Reported measurements

In the laboratory, Zn (from measured elastic constants, elastic) shows a Debye temperature of 305 K.
In the laboratory, HgTe (F-43m, zinc blende, diffraction, 298 K) shows a Debye temperature of 88 K.
According to lab measurements, BaO (Fm-3m, rock salt, Hill average of single-crystal constants, elastic, 298 K) has a Debye temperature of 291.6 K.
In the laboratory, Nb (Im-3m, bcc, 298 K) shows a Debye temperature of 260 K.